Experimental results

As measured, VF3 (approximate) is found to have a melting point of 1400 °C.
WSi2 (tetragonal) was studied experimentally, and its melting point equals 2170 °C.
MgTiO3 was studied experimentally, and its melting point equals 1630 °C.
As measured, Ag3AsS3 (R3c, proustite) is found to have a melting point of 488 °C.
KCN (Fm-3m, cubic) was studied experimentally, and its melting point equals 622 °C.
NaClO4 (F-43m, cubic (H0_5), with decomposition) was studied experimentally, and its melting point equals 482 °C.
As measured, Dy2Si2O7 is found to have a melting point of 1721 °C.
As measured, Ti2O3 (hexagonal) is found to have a melting point of 1842 °C.
As measured, Li2SiO3 (orthorhombic) is found to have a melting point of 1201 °C.
As measured, Na2CrO4 is found to have a melting point of 780 °C.
As measured, Cs2Sn3Br8 (incongruent) is found to have a melting point of 272 °C.
La2O3 was studied experimentally, and its melting point equals 2300 °C.